Task: give the experimental result for Tl0.7Pb0.3Sr2CaCu2O7 (polycrystal, oxygen content 7-δ).
Answer: superconducting temperature 44 K